Values from experiment

According to lab measurements, TiO2 (anatase, from (αhν)^2 extrapolation, direct-transition form, UV-vis absorption) has an optical gap of 3.11 eV.
According to lab measurements, WO3 (indirect, photoelectrochemical) has an optical gap of 2.7 eV.
In the laboratory, WO3 (film, hexagonal, hydrothermal nanosheet film grown with 20% ethanol, UV-Vis Tauc plot) shows an optical gap of 3.17 eV.
In the laboratory, LiH3(SeO3)2 (optical absorption edge, 293 K) shows an optical gap of 4.9 eV.
According to lab measurements, Ga2O3 (β, polarised absorption edge, E parallel to b, along b) has an optical gap of 4.9 eV.
According to lab measurements, Si3N4 (amorphous, film, sputtered) has an optical gap of 4.55 eV.
In the laboratory, CuIn0.929Ga0.071S2 (film, chalcopyrite, direct, p-type, electrodeposited, trace In2O3, Ga fraction from EDX, photocurrent action spectrum) shows an optical gap of 1.65 eV.
According to lab measurements, CdO (film, direct, chemical bath deposited, sample X) has an optical gap of 2.02 eV.
According to lab measurements, SiH0.09 (amorphous, film, hydrogenated a-Si, H content approximate, from linear fit of sqrt(eps2) vs E, 1.65-3.00 eV, optical absorption) has an optical gap of 1.64 eV.
According to lab measurements, BaSr2TeO6 (powder, doped with Dy3+, x = 0.04, diffuse reflectance Tauc plot) has an optical gap of 5.11 eV.
In the laboratory, Ge15Sb5Te80 (amorphous, film, indirect, 750 nm thick, mainly amorphous, Tauc plot) shows an optical gap of 0.68 eV.
In the laboratory, InAs (300 K) shows an optical gap of 0.35 eV.
In the laboratory, CeO2 shows an optical gap of 3.2 eV.
In the laboratory, Cu3N (powder, direct gap, Cu second phase present) shows an optical gap of 1.48 eV.
According to lab measurements, In2O3 (film, direct allowed, 74.3 nm thick, O2 pressure 19E-5 mbar, annealed at 400 C, Tauc plot) has an optical gap of 3.66 eV.
In the laboratory, SnS (Br-doped, UV spectrophotometry) shows an optical gap of 1.15 eV.